Values from experiment

composition & method & Young's modulus [GPa] \\
\hline
KAl3Si3O10(OH)2 (muscovite, natural mineral) & experiment & 80.4 \\
TiB2 (ceramic, hot-pressed armor-grade) & experiment & 555 \\
ZrB2 (ceramic, 1073 K) & experiment & 480 \\
Al (fcc, along [111]) & experiment & 76.1 \\
ZrSi2 (orthorhombic) & experiment & 270 \\
Si (derived from single-crystal elastic constants, along [100]) & experiment & 129 \\
Cu (polycrystal, cold-worked oxygen-free copper stabilizer, 4 K) & experiment & 141 \\
NiAl (stoichiometric, along [100]) & experiment & 100 \\
SiO2 (amorphous, fibre, 3-15 um diameter) & experiment & 80 \\
Sb (R-3m, A7) & experiment & 54.43 \\
Cu0.787Ni0.213 (polycrystal) & experiment & 134 \\
BN (F-43m, zinc blende, derived from elastic constants, along [100], 300 K) & experiment & 748 \\
Pr & experiment & 37.9 \\
B4C (rhombohedral) & experiment & 448 \\
Tb (hcp) & experiment & 57.1 \\
Cu47.5Zr47.5Al5 (amorphous, bulk metallic glass) & experiment & 87 \\
Ag (isotropic aggregate, 293 K) & experiment & 82.7 \\
Zr (298 K) & experiment & 98.067 \\
Ce (γ, fcc, 298 K) & experiment & 30 \\
AlN (whisker, 298 K) & experiment & 345 \\
Mo (before neutron irradiation) & experiment & 324.31 \\
C (Fd-3m, diamond) & experiment & 1130 \\
CaF2 (polycrystal) & experiment & 108 \\
MgO & experiment & 320 \\